Experimental results

Experiments find that Ge (donor, ground state 1s(A1), for Sb) has a defect level below the conduction band of 10.19 meV.
Experiments find that InSb (shallow donor, Sb site, 1s ground state, for Te) has a defect level below the conduction band of 0.6 meV.
Experiments find that GaAs (donor, for Ge) has a defect level below the conduction band of 5.9 meV.
Experiment gives GaAs (shallow donor, 1S-2P energy plus calculated 2P binding energy, for Si, 4.2 K) a defect level below the conduction band of 5.839 meV.
Experiment gives CdS (donor, for Li) a defect level below the conduction band of 28.6 meV.
Experiments find that Si (double donor, neutral centre S0, substitutional, ground state, for S) has a defect level below the conduction band of 302 meV.
Experiments find that Al0.25Ga0.75As (electron-irradiated, trap ascribed to As vacancy, for As vacancy) has a defect level below the conduction band of 420 meV.
Experiment gives ZnO (donor, interstitial H, second of two listed values, for H) a defect level below the conduction band of 46 meV.
Experiment gives Si (donor, one of three S-H shallow donors, for sulfur-hydrogen complex) a defect level below the conduction band of 135.45 meV.
Experiment gives GaP (deep donor on P site, low temperature, from 1s-2p± line plus 10.5 meV 2p± binding energy, for O) a defect level below the conduction band of 898 meV.
Experiments find that SiC (4H, donor, hexagonal C site, for N) has a defect level below the conduction band of 61.4 meV.
Experiment gives SiC (F-43m, 3C, donor, for N, 298 K) a defect level below the conduction band of 55 meV.
Experiment gives Si (donor, 1s(A1) ground state, for P) a defect level below the conduction band of 45.47 meV.
Experiment gives AlN (donor, Si on cation (Al) site, for Si) a defect level below the conduction band of 250 meV.
Experiments find that Si (double donor, deep A-center (Te+), thermal activation energy, for Te) has a defect level below the conduction band of 365 meV.
Experiments find that GaN (donor, tentative impurity identification, for O) has a defect level below the conduction band of 32.6 meV.
Experiments find that Ga2O3 (C2/m, film, 1.2e+18 carriers per cm³, β, donor, doping-dependent activation energy, for Si) has a defect level below the conduction band of 16.7 meV.
Experiment gives GaAs (charge transition 0/+, n-type, vacancy isolated or complexed, for As vacancy) a defect level below the conduction band of 140 meV.
Experiment gives SiC (P63mc, 4H, donor, for P) a defect level below the conduction band of 54 meV.
Experiments find that SiC (6H, donor, cubic k2 site, for N) has a defect level below the conduction band of 142.4 meV.
Experiment gives SiC (4H, donor, cubic Si site, for P) a defect level below the conduction band of 60.7 meV.
Experiments find that GaP (deep donor on P site, low temperature, bound-to-continuum onset, for O) has a defect level below the conduction band of 897 meV.
Experiments find that ZnO (P63mc, wurtzite, donor, Zn site, for Al) has a defect level below the conduction band of 53 meV.
Experiments find that SiC (P63mc, 6H, donor, one of two levels, for P) has a defect level below the conduction band of 85 meV.